Reported measurements

[measured] GaN (for Fe): defect level below the conduction band = 0.397 eV
[measured] Si (donor, substitutional, for Au): defect level below the conduction band = 0.79 eV
[measured] CdTe (shallower electron trap, high-resistivity material, for Cl): defect level below the conduction band = 0.025 eV
[measured] Si (-/0 transition, 3 MeV proton irradiated, for divacancy): defect level below the conduction band = 0.396 eV
[measured] GaP (donor, for Te): defect level below the conduction band = 0.0895 eV
[measured] SiC (P63mc, 4H, electron trap, shallower of two levels, for Ti): defect level below the conduction band = 0.11 eV
[measured] Ge (substitutional Cu, triple acceptor, 2-/3-, n-type Ge, for Cu, 183 K): defect level below the conduction band = 0.259 eV
[measured] ZnS (donor, on Zn site, for In): defect level below the conduction band = 0.5 eV
[measured] Si (donor, +/0, for sulfur pair S2): defect level below the conduction band = 0.1875 eV
[measured] GaAs (V-related acceptor in semi-insulating GaAs:V, probably a V complex, not isolated V, for V): defect level below the conduction band = 0.77 eV
[measured] Si (donor, substitutional, implanted, annealed 500 C, for As): defect level below the conduction band = 0.05 eV
[measured] SiC (6H, donor, for N): defect level below the conduction band = 0.081 eV
[measured] KBr (thermal ionization energy of F' centre, from thermal lifetime, for F' centre (anion vacancy with two electrons)): defect level below the conduction band = 0.35 eV
[measured] Ge (acceptor, for Ag): defect level below the conduction band = 0.28 eV
[measured] InP (double acceptor, Ni2+/Ni+, n-type, approximate, for Ni): defect level below the conduction band = 0.27 eV
[measured] C (diamond, off-center N, for N): defect level below the conduction band = 1.7 eV
[measured] GaP (neutral nearest-neighbour pair, electron trap, for Zn-O complex): defect level below the conduction band = 0.3 eV
[measured] Si (acceptor, donor P, As or Sb, for vacancy-donor pair (E-center)): defect level below the conduction band = 0.43 eV
[measured] SiC (F-43m, 3C, donor, carbon site, for N): defect level below the conduction band = 0.05 eV
[measured] Si (dominant recombination center, for Au): defect level below the conduction band = 0.54 eV
[measured] Si (acceptor, for Au-H complex): defect level below the conduction band = 0.56 eV
[measured] CuSCN (β, donor impurity band, excess Cu about 9%, optical edge, for Cu): defect level below the conduction band = 2 eV
[measured] SiC (P63mc, 4H, donor, thermal ionization energy at nitrogen concentration about 3e18 cm-3, for N): defect level below the conduction band = 0.029 eV
[measured] KCl (optical ionisation threshold, not thermal depth, for F' centre (two electrons at an anion vacancy)): defect level below the conduction band = 1.1 eV